Experimental results

Experiments find that Ni (for Cu) has an activation energy of diffusion of 2.6708 eV. Experiments find that NaCl (for Na) has an activation energy of diffusion of 1.7 eV. Experiments find that Ni (heavily hydrogen-charged, H-H elastic interactions raise value, for H) has an activation energy of diffusion of 0.46 eV. Experiment gives Cd0.2Hg0.8Te (for Hg) an activation energy of diffusion of 0.34 eV. Experiment gives GaAs (film, intrinsic, As-rich (about 1 atm As), for Ga) an activation energy of diffusion of 3.71 eV. Experiments find that Ge (for Ge) has an activation energy of diffusion of 2.98 eV. Experiments find that Au (lattice self-diffusion, approximate value, for Au) has an activation energy of diffusion of 1.7 eV. Experiment gives SiO2 (amorphous, fused silica, molecular oxygen diffusion, for O2) an activation energy of diffusion of 1.2 eV.